Measured properties

Measurements on Al2O3 (at 4000 nm, sapphire) yield a refractive index of 1.67.
By experiment, one obtains for AgCl (at 589 nm, cerargyrite) a refractive index of 2.071.
Measurements on Ca(UO2)2(PO4)2(H2O)10.5 (at 589 nm, autunite, natural mineral, water content 10-12 H2O, anomalously biaxial, middle principal value) yield a refractive index of 1.575.
Measurements on CdS (P63mc, at 10600 nm, wurtzite, in the basal plane) yield a refractive index of 2.226.
By experiment, one obtains for Bi (at 488 nm) a refractive index of 1.5.
By experiment, one obtains for MgHPO4(H2O)7 (at 589 nm, phosphorroesslerite, middle principal value) a refractive index of 1.485.
Measurements on MgAsO3(OH)(H2O)7 (C2/c, at 589 nm, rösslerite, monoclinic, middle principal value) yield a refractive index of 1.507.
Measurements on Ge (mid-IR window material, rounded value) yield a refractive index of 4.
Measurements on AgGaS2 (at 600 nm, in the basal plane, 293 K) yield a refractive index of 2.5748.
Measurements on C (Fd-3m, diamond, natural diamond) yield a refractive index of 2.42.
Measurements on MnO(OH) (at 671 nm, manganite, lithium light, least principal value) yield a refractive index of 2.25.
By experiment, one obtains for Zn2GeO4 (at 589 nm, in the basal plane) a refractive index of 1.769.